In the laboratory, U0.8Th0.2O2 (approximate) shows a Néel temperature of 16 K.
In the laboratory, TlFeS2 (C2/m) shows a Néel temperature of 196 K.